composition & method & valence band width [eV] \\
\hline
RbI & experiment & 3.1 \\
Ne (solid, 4.2 K) & experiment & 1.3 \\